Reported measurements

As measured, Th (polycrystal, 173.2 K) is found to have a thermal conductivity of 55 W/(m K). Co (97.1% pure, 293.15 K) was studied experimentally, and its thermal conductivity equals 69.78 W/(m K). Si3N4 (ceramic, β, parallel to hot-pressing direction, hot-pressed 1800 °C, 3.5 wt% Y2O3 additive, 298 K) was studied experimentally, and its thermal conductivity equals 78 W/(m K). SiO2 (quartz, in the basal plane, 800 K) was studied experimentally, and its thermal conductivity equals 3.1 W/(m K). As measured, Si (400 K) is found to have a thermal conductivity of 99 W/(m K). As measured, W (metallic wire) is found to have a thermal conductivity of 170 W/(m K). As measured, TiNbAlC (211 MAX phase, 300 K) is found to have a thermal conductivity of 17 W/(m K). As measured, Cu (commercial purity, oxygen-bearing, 293 K) is found to have a thermal conductivity of 390 W/(m K).